Mg0.49Zn0.51O (film, hexagonal, epitaxial on c-plane sapphire with ZnO buffer) by measurement -> unit cell c = 5.14 Å
Ba0.96Pb0.04(UO2)2V2O8(H2O)5 (francevillite, Pcan setting) by measurement -> unit cell a = 10.419 Å, b = 8.51 Å, c = 16.763 Å